Laboratory data

In the laboratory, Mn (293 K) shows a resistivity of 150 μΩ cm.

According to lab measurements, Cu (fcc, 298 K) has a resistivity of 2 μΩ cm.

According to lab measurements, Cu (polycrystal, annealed, oxygen-free high-conductivity copper) has a resistivity of 1.7 μΩ cm.

According to lab measurements, C (graphite, artificial pyrolytic graphite, in the basal plane, 78 K) has a resistivity of 25.9 μΩ cm.

In the laboratory, Au0.1526Pd0.8474 (300 K) shows a resistivity of 19.77 μΩ cm.

According to lab measurements, Ba has a resistivity of 33.3 μΩ cm.

In the laboratory, Ni (293 K) shows a resistivity of 6.8 μΩ cm.

According to lab measurements, TlMo6O17 (along b, 300 K) has a resistivity of 560 μΩ cm.

In the laboratory, Cu0.854Zn0.146 (85 wt% Cu, 400 K) shows a resistivity of 5.44 μΩ cm.

According to lab measurements, Mo4O11 (γ, orthorhombic, along b, 300 K) has a resistivity of 70 μΩ cm.

In the laboratory, Zn (near room temperature, 298 K) shows a resistivity of 5.916 μΩ cm.

According to lab measurements, Ni (Fm-3m, fcc, 273 K) has a resistivity of 6.1 μΩ cm.